Measured properties

NH4Br (solid, from single-crystal elastic constants, cubic, 255 K) | experimental | bulk modulus 16.4 GPa
MgSiO3 (R-3, ilmenite, isotropic aggregate (VRH), 298 K) | experimental | bulk modulus 212 GPa
Xe (Fm-3m, fcc) | experimental | bulk modulus 3.6 GPa
LaH3 | experimental | bulk modulus 90 GPa
Li (195 K) | experimental | bulk modulus 12 GPa
CsI (polycrystal, cubic, 293 K) | experimental | bulk modulus 13 GPa
NaCl (Fm-3m, rocksalt, low-temperature limit) | experimental | bulk modulus 27 GPa
Al2O3 (ceramic, 99.5% alumina, sintered, not fully dense) | experimental | bulk modulus 207 GPa
AlN (ceramic, hot pressed, 1% porosity) | experimental | bulk modulus 201 GPa
Sm0.58Y0.42S | experimental | bulk modulus 25.68 GPa
Gd2O3 (C-type cubic, B0' fixed at 4) | experimental | bulk modulus 134 GPa
Li (300 K) | experimental | bulk modulus 13 GPa
InNbO4 (P2/c, wolframite) | experimental | bulk modulus 179 GPa
CaSO4 (anhydrite, adiabatic, 298 K) | experimental | bulk modulus 54.9 GPa
Mg1.826Fe0.162SiO4 (olivine, adiabatic, 298 K) | experimental | bulk modulus 128.1 GPa
(Mg0.91Fe0.09)2SiO4 (Fd-3m, ringwoodite, adiabatic, 298 K) | experimental | bulk modulus 188 GPa